Reported measurements

Experiment gives TlBr0.5I0.5 (293 K) an elastic constant C44 of 5.8 GPa.
Experiment gives Y (P63/mmc, hcp, adiabatic, 300 K) an elastic constant C44 of 24 GPa.